Values from experiment

When Si (Fd-3m, diamond, conductivity, 300 K) is measured, the hole mass is 0.37 m_e.